Measured properties

Task: give the experimental result for USb.
Answer: magnetic order antiferromagnetic

Task: give the experimental result for NdNiO3 (Pnma, perovskite).
Answer: magnetic order antiferromagnetic

Q: What magnetic order has been measured for CrPS4 (C2/m, bulk, A-type)?
A: antiferromagnetic.

Task: give the experimental result for Gd5Si4 (orthorhombic Gd5Si4 type).
Answer: magnetic order ferromagnetic

Task: give the experimental result for GdP.
Answer: magnetic order antiferromagnetic

Task: give the experimental result for DyMo6S8 (zero field).
Answer: magnetic order antiferromagnetic

Task: give the experimental result for Bi0.70La0.30FeO3.
Answer: magnetic order antiferromagnetic

Q: What magnetic order has been measured for Y3Fe62B14?
A: ferromagnetic.

Task: give the experimental result for DyVO4 (zircon type, orthorhombic below Jahn-Teller transition).
Answer: magnetic order antiferromagnetic

Q: What magnetic order has been measured for UOTe (P4/nmm, PbFCl type)?
A: antiferromagnetic.

Q: What magnetic order has been measured for Cd0.5Ni0.5Fe2O4 (Fd-3m, polycrystal, spinel)?
A: ferrimagnetic.

Q: What magnetic order has been measured for MnCO3 (easy-plane type)?
A: antiferromagnetic.

Task: give the experimental result for TmFeO3 (Pnma, orthorhombic perovskite, Fe sublattice, canted with weak ferromagnetism).
Answer: magnetic order antiferromagnetic

Q: What magnetic order has been measured for FeOOH (α, goethite, bulk)?
A: antiferromagnetic.

Task: give the experimental result for CrF3 (R-3c, rhombohedral).
Answer: magnetic order antiferromagnetic

Task: give the experimental result for ErCo2B2C.
Answer: magnetic order antiferromagnetic

Task: give the experimental result for Fe3Se4 (monoclinic, NiAs type with ordered vacancies).
Answer: magnetic order ferrimagnetic

Task: give the experimental result for U(Ni0.5Cu0.5)2Ge2 (I4/mmm, ThCr2Si2 type).
Answer: magnetic order antiferromagnetic

Q: What magnetic order has been measured for Cu0.5Co0.5Fe2O4 (powder, spinel, 298 K)?
A: ferrimagnetic.

Task: give the experimental result for NaFeF3 (perovskite, G-type, canted at low temperature).
Answer: magnetic order antiferromagnetic

Task: give the experimental result for CrI3 (monoclinic stacking, bilayer, A-type, no applied pressure).
Answer: magnetic order antiferromagnetic

Task: give the experimental result for Ho3Rh2 (polycrystal, Y3Rh2 type).
Answer: magnetic order ferromagnetic

Q: What magnetic order has been measured for HoTiO3 (Pnma)?
A: ferrimagnetic.

Task: give the experimental result for Fe7S8 (NiAs-related, ordered iron vacancies).
Answer: magnetic order ferrimagnetic